Table 8. Band gap of some solids
Material	$E_g$ (eV)
Li₂ZnGeS₄	4.07
Ge0.8Si0.2	0.86